Measured properties

formula, source, Debye temperature [K]
"Ag (from elastic constants, elastic)", measured, 227.9
"Al (from about half the Debye temperature up to it, calorimetric)", measured, 385
"KCN (Fm-3m, NaCl structure, from measured elastic constants, elastic)", measured, 123
"Nb3Sn (Pm-3n, A15, low-temperature limit)", measured, 208
"Dy (α', at 0 K, elastic)", measured, 183
"KCl (from sound velocities, elastic)", measured, 246
Bi2Se3, measured, 182
"Pd (low-temperature limit, calorimetric)", measured, 274
"Bi (from compressibility, density and Poisson's ratio, isotropic, elastic)", measured, 111
"Al (mean value fitted over temperature range, calorimetric, 19 to 773 K)", measured, 398
"KCl (from heat capacity at 2.5 K, calorimetric, 2.5 K)", measured, 235
FeS2, measured, 637
Bi2Te3, measured, 155.5
"As (amorphous, calorimetric)", measured, 159
"HfNbTaTiV (Im-3m, bcc, calorimetric)", measured, 225
"Hg (solid, fitted to heat capacity curve, calorimetric)", measured, 97
"Ru2Ge3 (room-temperature modification, calorimetric, 1.5 to 5 K)", measured, 435
"H2 (solid, ortho-hydrogen, fit at T near theta/2, calorimetric)", measured, 105
Na (calorimetric), measured, 159
"CaMnO3 (calorimetric, 200 K)", measured, 648
"Al (X-ray Debye temperature at zero pressure, from intensities at 45 and 264 C, diffraction)", measured, 367
"Ba8Zn5.7Ge40 (0.3 framework vacancies per cell, resistivity)", measured, 210
"Re0.56Nb0.11Zr0.11Hf0.11Ti0.11 (hcp, calorimetric)", measured, 310
"FeS2 (pyrite, from elastic constants, S2 counted as one unit, elastic)", measured, 615
GaP (300 K), measured, 445
Se (hexagonal), measured, 151
Ni (calorimetric), measured, 440
"Ge (from specific heat at very low temperatures, calorimetric)", measured, 370
NdB6, measured, 752
"Ag (from fitting heat capacity at T to Debye function, calorimetric, 124.2 K)", measured, 225
"P (red, 0 K)", measured, 325
"Zr0.92Y0.16O2.08 (Fm-3m, fluorite, Hill average of single-crystal elastic constants, elastic, 273 K)", measured, 553.5